Task: give the experimental result for SiO2 (P42/mnm, stishovite, 300 K).
Answer: bulk modulus 306 GPa

Q: What bulk modulus has been measured for NaCl (Fm-3m, isothermal, zero pressure)?
A: 23.2 GPa.

Q: What bulk modulus has been measured for SiO2 (P42/mnm, stishovite, isothermal, K' fixed at 4.0, 298 K)?
A: 296 GPa.

Task: give the experimental result for Fe (140 K).
Answer: bulk modulus 170.7 GPa

Task: give the experimental result for TiO2 (P42/mnm, rutile, isothermal, pressure derivative assumed 4).
Answer: bulk modulus 222 GPa

Q: What bulk modulus has been measured for BaF2 (adiabatic)?
A: 58.1 GPa.

Q: What bulk modulus has been measured for Ni67Al25Co8 (from single-crystal elastic moduli)?
A: 189 GPa.

Q: What bulk modulus has been measured for MgGa2O4 (Fd-3m, spinel, calculated from measured stiffnesses, 298 K)?
A: 192 GPa.

Task: give the experimental result for MgO (from single-crystal elastic constants, 173 K).
Answer: bulk modulus 163.9 GPa

Q: What bulk modulus has been measured for Pt (isothermal)?
A: 280 GPa.

Q: What bulk modulus has been measured for As2O5?
A: 78.1 GPa.

Q: What bulk modulus has been measured for Au?
A: 176 GPa.